Ta0.155Nb0.155Hf0.23U0.23Ti0.23 (Im-3m, bcc) by measurement -> superconducting temperature 3.2 K
CePt3Si (approximate, within antiferromagnetic state) by measurement -> superconducting temperature 0.5 K
NbN (film, r.f. sputtered, 260 A grain size) by measurement -> superconducting temperature 17.3 K
Nb by measurement -> superconducting temperature 9.26 K
V (zero field) by measurement -> superconducting temperature 5.3 K
TlBa2Ca2Cu3O8.5 (Tl1223) by measurement -> superconducting temperature 110 K
Bi2Sr2CaCu2O8 (ceramic) by measurement -> superconducting temperature 76 K
Tl2Ba2Ca2Cu3O10 (ceramic, Tl-2223, tetragonal, zero resistance, post-annealed at 750 C in evacuated quartz, nominal Tl1.7Ba2Ca2.3Cu3Oz) by measurement -> superconducting temperature 127 K
Hg0.8Tl0.2Ba2CaCu2O6.573 (ceramic, zero resistance, as sintered) by measurement -> superconducting temperature 120 K
Nb3Ge (zero-resistance value) by measurement -> superconducting temperature 23.2 K
Nb5Pt3 (P42/mnm, D8_b (sigma, FeCr type)) by measurement -> superconducting temperature 3.73 K
Bi2Tl3 by measurement -> superconducting temperature 6.4 K
Nb0.757Ga0.243 (Pm-3n, A15, before low-temperature anneal) by measurement -> superconducting temperature 18 K
Nb3Ge (crystalline, approximate) by measurement -> superconducting temperature 23 K
DyBa2Cu3O7 (orthorhombic) by measurement -> superconducting temperature 91 K
YBa2Cu3O6.95 by measurement -> superconducting temperature 94 K